Measured properties

Researchers measured Cu (single straight-line fit of several data sets, for Cu) and found that its activation energy of diffusion is 2.125 eV.
Researchers measured Al (fcc, for Ag) and found that its activation energy of diffusion is 1.21 eV.
When GaAs (fast component, for Ag, 773 to 1433 K) is measured, the activation energy of diffusion is 0.8 eV.
Researchers measured Cr (Im-3m, bcc, for Cr) and found that its activation energy of diffusion is 4.6 eV.
Researchers measured CdS (undoped, Cd-saturated, for Cd, 1023 to 1273 K) and found that its activation energy of diffusion is 2 eV.
When CoO (self-diffusion in Co-deficient oxide scale at 0.2 atm O2, for Co, 1223 to 1573 K) is measured, the activation energy of diffusion is 1.6392 eV.
When PdH0.04 (α, for H) is measured, the activation energy of diffusion is 0.23 eV.
When Al0.41Ga0.59As (film, intrinsic, As-rich (about 1 atm As), for Ga) is measured, the activation energy of diffusion is 3.7 eV.
When Li (for Bi) is measured, the activation energy of diffusion is 2.05 eV.
Researchers measured GaAs (for S) and found that its activation energy of diffusion is 1.8 eV.
Researchers measured SiO2 (amorphous, film, ion implanted, N2 ambient, As below 5e20 cm-3, for As) and found that its activation energy of diffusion is 4.7 eV.
When Si (interstitial oxygen hopping between bond-centre sites, for O, 653 K) is measured, the activation energy of diffusion is 2.54 eV.